Laboratory data

compound & method & refractive index \\
\hline
TiO2 (P42/mnm, rutile, white pigment) & experiment & 2.72 \\
KDy(SO4)2(H2O) (P21/c, at 591 nm, least principal value, 298 K) & experiment & 1.552 \\
Al2SiO5 (Pnma, at 589 nm, sillimanite, middle principal value) & experiment & 1.66 \\
Zn2AsO4OH (at 589 nm, middle principal value) & experiment & 1.742 \\
TiO2 (amorphous, film, at 550 nm, deposited at room temperature without bias by filtered cathodic vacuum arc) & experiment & 2.57 \\
Al2TiO5 (at 589 nm, least principal value) & experiment & 2.025 \\
KCaAl3Si3O12(H2O)5 (at 589 nm, willhendersonite, natural, from Mayen, greatest principal value) & experiment & 1.517 \\
KAl2(PO4)2OH(H2O)4 (at 589 nm, minyulite, greatest principal value) & experiment & 1.538 \\
Be2Ca(PO4)2 (at 589 nm, least principal value) & experiment & 1.595 \\
MgO (polycrystal, at 489 nm) & experiment & 1.7461 \\
NaBeSi3O7(OH) (at 535 nm, eudidymite, middle principal value) & experiment & 1.548 \\
Pb2(UO2)3(PO4)2(OH)4(H2O)3 (at 589 nm, dumontite, middle principal value) & experiment & 1.87 \\
Fe (at 2480 nm) & experiment & 4.14 \\
CsSO3F (at 589 nm, in the basal plane) & experiment & 1.4755 \\
Na3AlF6 (P21/c, at 589 nm, cryolite, monoclinic, greatest principal value) & experiment & 1.339 \\
CuCl (cubic, wavelength not clearly stated) & experiment & 1.93 \\